Reported measurements

formula & method & Pockels coefficient [pm/V] \\
\hline
KNbO3 (at 632.8 nm, r23, unclamped, 298 K) & experiment & 6 \\
GaAs (r41, clamped, 0.9-1.08 um, magnitude only) & experiment & 1.2 \\
GaAs (cubic, -43m, r41, clamped, at 0.9 to 1.09 um) & experiment & 1.2 \\
Ba2NaNb5O15 (at 633 nm, orthorhombic, r42, clamped, about 100 MHz, 298 K) & experiment & 79 \\
BaTiO3 (ferroelectric perovskite, 4mm, r13, clamped) & experiment & 8 \\
BaTiO3 (at 633 nm, r42, unclamped, absolute value, ferroelectric 4mm phase) & experiment & 1700 \\
LiNbO3 (at 1150 nm, rc, unclamped) & experiment & 17 \\
GaAs (F-43m, at 900 nm, zincblende, r41, unclamped) & experiment & 1.1 \\
CdTe (F-43m, at 3390 nm, zincblende, r41, unclamped) & experiment & 6.8 \\
CdS (at 1150 nm, hexagonal, r33, unclamped) & experiment & 3.2 \\
RbTiOAsO4 (at 632.8 nm, r33, unclamped, 298 K) & experiment & 40.5 \\